{"formula": "V3Ga (Pm-3n, A15, filaments in Cu-Ga matrix, in situ processed, heat treated about 500 C, maximum over alloy composition)", "source": "measured", "superconducting temperature [K]": 14.8}
{"formula": "K3C60 (Fm-3m, fcc, cryolite structure)", "source": "measured", "superconducting temperature [K]": 18}